Values from experiment

Researchers measured Ho (P63/mmc, hcp) and found that its density is 8.8 g/cm³.
When Co (hexagonal) is measured, the density is 8.8 g/cm³.
When LiNi6Ge6 (P6/mmm) is measured, the density is 7.6 g/cm³.
Researchers measured Sc2S3 (powder, orthorhombic) and found that its density is 3 g/cm³.
When KSmO2 (R-3m, powder, α-NaFeO2 type, directly measured, not X-ray density) is measured, the density is 5.4 g/cm³.
When CoAsS (cobaltite) is measured, the density is 6.3 g/cm³.
Researchers measured Na2Ca2Al6Si9O30(H2O)8 (Fdd2, mesolite, X-ray density from unit cell) and found that its density is 2.3 g/cm³.
Researchers measured BaFe18O27 (W-type hexagonal ferrite) and found that its density is 5.3 g/cm³.
When (UO2)2CO3(OH)2(H2O)4 (P21/c, oswaldpeetersite, calculated from X-ray cell) is measured, the density is 4.5 g/cm³.
Researchers measured (H3O)4Ca2(UO2)2(PO4)4(H2O)5 (pseudo-autunite) and found that its density is 3.3 g/cm³.
When PbF2 (α, PbCl2 type) is measured, the density is 8.4 g/cm³.
Researchers measured Ba2Al4(CO3)4(OH)8(H2O)3 (Pmma, dresserite) and found that its density is 3 g/cm³.
Researchers measured Pb (polycrystal, rolled chemical lead, 99.90+% Pb) and found that its density is 11 g/cm³.
Researchers measured ZnAl2S4 (P63mc, wurtzite, calculated from lattice parameters) and found that its density is 2.7 g/cm³.
Researchers measured Cu0.54Sc1.02Sn1.1S4 (cubic, calculated from X-ray cell) and found that its density is 4 g/cm³.
When Mg7SiB2N8 (orthorhombic high-pressure modification) is measured, the density is 2.8 g/cm³.
Researchers measured LiFe(WO4)2 (C2/c, directly measured density) and found that its density is 7.1 g/cm³.
Researchers measured UO3 (α, orthorhombic) and found that its density is 8.4 g/cm³.
When HfCl4 is measured, the density is 3.9 g/cm³.
Researchers measured FeAsO4(H2O)2 (scorodite) and found that its density is 3.2 g/cm³.
When MnAl2O4 (Fd-3m, spinel) is measured, the density is 4 g/cm³.
Researchers measured BaB6 (cubic, 289 K) and found that its density is 4.4 g/cm³.
When CaC2 (I) is measured, the density is 2.2 g/cm³.
Researchers measured NH4HF2 (solid, 293 K) and found that its density is 1.5 g/cm³.